| formula | activation energy of diffusion [kJ/mol], experimental |
|---|---|
| Eu (polycrystal, for Eu, 771 to 1072 K) | 144.4 |
| Mg (chemical diffusion, dilute solute, for Ce, 773 to 871 K) | 175.8 |
| Ti (Im-3m, β, listed as inter-diffusion, for Al, 1193 to 1873 K) | 213.1 |
| Fe (Im-3m, α, for H, 473 to 1173 K) | 10 |
| K (bcc, first term of two-exponential fit, for K) | 37.2 |
| Mg2SiO4 (forsterite, for O, along [001], 1698 to 1901 K) | 379.9 |
| Co0.8976Mn0.1024 (polycrystal, for Mn, 1176 to 1421 K) | 263.3 |
| BaO (for Ba, 1173 to 1223 K) | 101.35 |
| Ni (chemical diffusion, 0-9 at% Mo, for Mo, 1273 to 1573 K) | 269.8 |
| MgO (for Ni, 1273 to 2073 K) | 202.2 |
| Fe0.904Ni0.096 (for Ni, 1173 to 1473 K) | 301.4 |
| CaAl2Si4O12(H2O)6 (chabazite, self-diffusion, for Ca) | 77 |
| Nb (bcc, for C) | 159 |
| FeO1.103 (for Fe) | 124.35 |
| YbPO4 (I41/amd, zircon structure, 3He, synthetic, preferentially perpendicular to c, for He, in the basal plane) | 121 |
| NaAlSi3O8 (albite, for Na) | 149 |
| Ta (Im-3m, bcc, for Ta) | 413 |
| Fe0.86V0.14 (polycrystal, for V, 1273 to 1723 K) | 236.6 |
| Zr (anelastic relaxation peak, Zr-1.95% O alloy, for O, 693 K) | 201 |
| UO2 (4He, infused, for He) | 192 |
| Ni (for Al, 1070 to 1250 K) | 249 |
| CoFe (polycrystal, γ, for Fe, 1285 to 1437 K) | 286.8 |
| Al2O3 (R-3c, α, for O, 1750 to 1950 K) | 615 |
| Ag0.4285Mg0.5715 (polycrystal, for Ag, 773 to 873 K) | 120.2 |
| Fe3O4 (for Fe, 1123 to 1348 K) | 351.1 |
| Cu (for Pt, 1149 to 1352 K) | 233 |
| Ti0.3U0.7 (γ, chemical interdiffusion, for Ti-U, 1223 to 1348 K) | 145.8 |
| Al (lattice self-diffusion, for Al) | 142 |
| Al2O3 (lattice diffusion, for Cr, 1673 to 1923 K) | 306 |
| Fe (Fm-3m, γ, 0-1.2% As, for As, 1323 to 1573 K) | 246.6 |
| Au (for Co, 1030 to 1325 K) | 185.2 |
| Al0.812Zn0.188 (polycrystal, for Al, 613 to 733 K) | 113.5 |